Laboratory data

Q: What Curie temperature has been measured for Fe2F5(H2O)2 (ferrimagnetic ordering)?
A: 48 K.

Task: give the experimental result for Gd (hcp).
Answer: Curie temperature 293.2 K

Task: give the experimental result for MnBi (high-temperature phase quenched from above 633 K, approximate).
Answer: Curie temperature 470 K

Q: What Curie temperature has been measured for La0.65Ca0.3K0.05MnO3 (Pnma, powder, orthorhombic perovskite, in 50 mT field)?
A: 285 K.

Task: give the experimental result for Mn1.15Sb1.95Te3.90 (p-type, EDS composition).
Answer: Curie temperature 44 K

Q: What Curie temperature has been measured for Ni2Mn0.75Cu0.25Ga?
A: 308 K.

Q: What Curie temperature has been measured for LiNi0.5Mn1.5O4 (spinel, ferrimagnetic)?
A: 129 K.

Task: give the experimental result for U3Sb4.
Answer: Curie temperature 148 K

Task: give the experimental result for Y3AlFe4O12 (garnet).
Answer: Curie temperature 415 K

Q: What Curie temperature has been measured for Gd0.72Sc0.28?
A: 171 K.

Task: give the experimental result for HoTiO3 (Pnma).
Answer: Curie temperature 56 K

Q: What Curie temperature has been measured for Fe0.6Rh0.4?
A: 897 K.

Task: give the experimental result for Ni41Co9Mn32Ga16In2 (martensite, nominal composition).
Answer: Curie temperature 245 K

Task: give the experimental result for CeSi1.83.
Answer: Curie temperature 5.5 K

Task: give the experimental result for Mn3Ge2 (antiferromagnetic below 164 K).
Answer: Curie temperature 283 K

Q: What Curie temperature has been measured for La0.67Ba0.33MnO3 (film, rhombohedral)?
A: 343 K.

Q: What Curie temperature has been measured for Fe3O4 (Fd-3m, spinel, approximate)?
A: 860 K.

Task: give the experimental result for Nd3Fe4.1Sc0.9O12 (approximate).
Answer: Curie temperature 320 K

Task: give the experimental result for Mn0.65Zn0.35Fe1.9Ti0.1O4.
Answer: Curie temperature 430 K

Q: What Curie temperature has been measured for Fe23C3B3 (Fm-3m, Cr23C6 type)?
A: 742 K.

Task: give the experimental result for Dy0.7Er0.3Al2 (listed as T_C or temperature of peak magnetocaloric effect).
Answer: Curie temperature 47.5 K

Q: What Curie temperature has been measured for Ba2FeMoO6?
A: 308 K.

Task: give the experimental result for La0.94Bi0.06MnO3 (orthorhombic perovskite).
Answer: Curie temperature 209 K

Task: give the experimental result for Ce2.15Pd1.95In0.9 (P4/mbm, polycrystal, Mo2B2Fe type, close to a bicritical point with antiferromagnetic phase).
Answer: Curie temperature 4.1 K